Measured properties

compound & method & thermal conductivity [W/(m K)] \\
\hline
Ba0.998La0.002SnO3 (perovskite, 1073 K) & experiment & 4 \\
Cr (273 K) & experiment & 95 \\